Laboratory data

TmCu2Si2 (for Tm) | measured | effective paramagnetic moment 7.4 μB
K3Cr(CN)6 (from magnetic susceptibility of the solid, for Cr) | measured | effective paramagnetic moment 3.72 μB
Mn0.58Rh0.42 (for Mn) | measured | effective paramagnetic moment 2.81 μB
FeAs1.94Se0.06 (per Fe(III) ion only, for Fe) | measured | effective paramagnetic moment 1.9 μB
MnTe2 (Pa-3, pyrite, for Mn) | measured | effective paramagnetic moment 5.68 μB
MnTe (P63/mmc, NiAs type, for Mn) | measured | effective paramagnetic moment 6.1 μB
Ce0.8Nd0.2Al2 (average over both rare earths) | measured | effective paramagnetic moment 2.74 μB
LaFe4As12 (Im-3, filled skutterudite, for Fe) | measured | effective paramagnetic moment 0.96 μB
K3Cr(CN)6 (for Cr) | measured | effective paramagnetic moment 3.72 μB
NiSO4 (Cmcm, orthorhombic, for Ni) | measured | effective paramagnetic moment 3.82 μB
CoO (fit above 300 K, for Co) | measured | effective paramagnetic moment 5.1 μB
YbNi2B2C (Curie-Weiss fit above 150 K, for Yb, in the basal plane) | measured | effective paramagnetic moment 4.85 μB